[measured] CaSO4(H2O)2 (along b, 298 K): static permittivity = 5.24
[measured] Pb(Mg0.3333Nb0.6667)0.7Ti0.3O3 (after DC poling, along plate thickness): static permittivity = 6190
[measured] Bi4Fe2O9 (combustion-synthesised material): static permittivity = 40
[measured] SiO2 (amorphous, film, interlayer dielectric, thermal oxidation or CVD): static permittivity = 4
[measured] Ta2O5 (film, reactively sputtered film): static permittivity = 20
[measured] ZnTe (low frequency): static permittivity = 10.1
[measured] S (at 100 Hz to 1 kHz, along [010], 298 K): static permittivity = 3.95
[measured] H2O (ice, low-frequency limit, from Curie-Weiss fit, in the basal plane, 273 K): static permittivity = 91.6
[measured] ZnTe (cubic, unclamped): static permittivity = 10
[measured] Cu2O (at 100 kHz, 298 K): static permittivity = 7.6
[measured] PbSe: static permittivity = 250
[measured] YMnO3 (hexagonal, approximate, 50 Hz to 50 MHz, grown from Bi2O3 melt, along c, 298 K): static permittivity = 20
[measured] LaCl3 (hexagonal, along c, 293 K): static permittivity = 9.66
[measured] Al2O3 (α (sapphire), along c): static permittivity = 11.5
[measured] CaSiO3 (ceramic, wollastonite, at 1 MHz): static permittivity = 6.6
[measured] Ca3NiNb2O9 (ceramic, at microwave frequency): static permittivity = 26
[measured] Ca2LaTaO6 (ceramic, microwave frequency): static permittivity = 23
[measured] BaTiO3 (cubic, at 1 MHz, 548 K): static permittivity = 656
[measured] BaTiO3 (film, evaporated film, approximate value, 298 K): static permittivity = 1000
[measured] BP (300 K): static permittivity = 11
[measured] Zn1.9Ti0.15Zr0.75Fe0.2O4 (β): static permittivity = 28
[measured] K2HPO4 (at 2 MHz, 298 K): static permittivity = 9.05
[measured] Sr0.61Ba0.39Nb2O6 (in the basal plane): static permittivity = 450
[measured] BaTi4O9 (microwave substrate): static permittivity = 37